As measured, Ba0.25Sr0.75Nb2O6 (P4bm, 298 K) is found to have a spontaneous polarisation of 17 μC/cm².
BiFeO3 (film, epitaxial (001) film, approximate, along [001]) was studied experimentally, and its spontaneous polarisation equals 60 μC/cm².
As measured, NH4HSO4 (155 K) is found to have a spontaneous polarisation of 0.8 μC/cm².
As measured, Gd2(MoO4)3 (β, 298 K) is found to have a spontaneous polarisation of 0.18 μC/cm².
As measured, Ca2B6O11(H2O)5 (colemanite, 253 K) is found to have a spontaneous polarisation of 0.45 μC/cm².
As measured, KNO3 (along c, 393 K) is found to have a spontaneous polarisation of 8 μC/cm².
PbTiO3 (tetragonal (4mm), along c, 298 K) was studied experimentally, and its spontaneous polarisation equals 81 μC/cm².
Pb5Ge3O11 was studied experimentally, and its spontaneous polarisation equals 5 μC/cm².
As measured, NaH3(SeO3)2 (γ) is found to have a spontaneous polarisation of 3.1 μC/cm².
As measured, KH2PO4 (96 K) is found to have a spontaneous polarisation of 5.4 μC/cm².
LiNbO3 (ferroelectric, trigonal, along c, 300 K) was studied experimentally, and its spontaneous polarisation equals 70 μC/cm².
As measured, LiNbO3 (R3c, approximate, along c, 298 K) is found to have a spontaneous polarisation of 70 μC/cm².
As measured, KH2PO4 (Fdd2, maximum spontaneous polarisation) is found to have a spontaneous polarisation of 5 μC/cm².
As measured, CaB3O4(OH)3(H2O) (colemanite) is found to have a spontaneous polarisation of 0.65 μC/cm².
PbTa2O6 (orthorhombic ferroelectric, 298 K) was studied experimentally, and its spontaneous polarisation equals 10 μC/cm².
Sr0.75Ba0.25Nb2O6 (tungsten bronze, maximum value) was studied experimentally, and its spontaneous polarisation equals 32 μC/cm².